{"formula": "Pu (Fm-3m, δ, fcc, above 320 C)", "source": "measured", "unit cell": "a = 4.637 Å"}
{"formula": "Mn0.05V0.96O (Fm-3m, NaCl type, 22% anion sublattice defects)", "source": "measured", "unit cell": "a = 4.08 Å"}
{"formula": "NbB2 (hexagonal)", "source": "measured", "unit cell": "a = 3.089 Å, c = 3.303 Å"}
{"formula": "Ca3Hg2 (P4/mbm, U3Si2 type)", "source": "measured", "unit cell": "a = 8.476 Å, c = 4.197 Å"}